Experimental results

## LiNbO3 (high frequency (radio frequency or higher), along c)
Experimental results
static permittivity: 28

## PrTi0.5W0.5O4 (ceramic, scheelite, microwave frequency)
Experimental results
static permittivity: 20.2

## Y2O3 (film, reactively sputtered)
Experimental results
static permittivity: 11.5

## PbTiO3 (ceramic, perovskite, approximate)
Experimental results
static permittivity: 200

## KCl (at 1 MHz, 300 K)
Experimental results
static permittivity: 4.6

## Hf0.45Zr0.55O2 (film, at 1 kHz, zero bias, mixed orthorhombic/tetragonal phases near morphotropic boundary, annealed at 650 C, approximate, 298 K)
Experimental results
static permittivity: 67

## La0.9Ca0.1Mg0.45Ti0.55O3 (ceramic, at 6.9 GHz)
Experimental results
static permittivity: 29.8

## TiO2 (rutile, approximate, microwave substrate)
Experimental results
static permittivity: 100

## Y3Fe5O12 (Ia-3d, garnet)
Experimental results
static permittivity: 15.7

## Ba0.5Sr0.5TiO3 (film, 100-200 nm thick film on SrRuO3)
Experimental results
static permittivity: 360

## GaAs (cubic (-43m), constant stress)
Experimental results
static permittivity: 12.5

## K2SeO4 (at 1 kHz, along a, 298 K)
Experimental results
static permittivity: 5.9